Cr (3p, for Cr) by measurement -> core-level binding energy 43 eV
ZrVCrH4.4 (3d, relative to Fermi level, for Zr) by measurement -> core-level binding energy 179.4 eV
GeO2 (3d5/2, referenced to adventitious C 1s at 284.9 eV, for Ge) by measurement -> core-level binding energy 32.7 eV
Rh (M3, for Rh) by measurement -> core-level binding energy 496 eV
Ba0.9Sr0.1TiO3 (film, 1s lattice oxygen, C 1s at 284.8 eV, nominal composition, nanorod coating with minor TiO2, for O) by measurement -> core-level binding energy 529.2 eV
Cs2SnI6 (Fm-3m, film, 3d5/2, for I) by measurement -> core-level binding energy 619.7 eV
Ce(NO3)3(H2O)6 (Ce 3d, for Ce) by measurement -> core-level binding energy 883.3 eV
TiO2 (I41/amd, film, anatase, 1s, lattice oxide, for O) by measurement -> core-level binding energy 530.7 eV
SnO2 (4s, for Sn) by measurement -> core-level binding energy 138 eV
MgO (1s, for O) by measurement -> core-level binding energy 529.7 eV
Er (4d3/2, for Er) by measurement -> core-level binding energy 177 eV
MoS2 (powder, 2p3/2, poorly crystalline powder, for S) by measurement -> core-level binding energy 161.9 eV
Eu2(SO4)3(H2O)8 (3d5/2, relative to vacuum level, for Eu) by measurement -> core-level binding energy 1141.8 eV
Sc (3p (1/2, 3/2 unresolved), apparently relative to vacuum level, for Sc) by measurement -> core-level binding energy 31.84 eV
Yb (3p3/2, for Yb) by measurement -> core-level binding energy 1949 eV
BaTiO3 (powder, tetragonal, O 1s, lowest-energy fitted component, assigned to lattice O2-, for O) by measurement -> core-level binding energy 528.48 eV
Al2O3 (2p1/2, for Al) by measurement -> core-level binding energy 75.5 eV
Tm (4d, same value listed for 3/2 and 5/2, for Tm) by measurement -> core-level binding energy 175.5 eV
Hf0.59Sn0.27Ti0.34O2 (film, 2p3/2, PEALD film with C and Cl impurity, for Ti) by measurement -> core-level binding energy 458.99 eV
ScF3 (2p3/2, for Sc) by measurement -> core-level binding energy 405 eV
Si (2s, relative to valence band top, for Si) by measurement -> core-level binding energy 151 eV
LiI (4d3/2, for I) by measurement -> core-level binding energy 50.8 eV
Al (2p1/2, for Al) by measurement -> core-level binding energy 72.95 eV
Bi2MoO6 (powder, Mo 3d3/2, 0.8% Sm-doped, for Mo) by measurement -> core-level binding energy 235.9 eV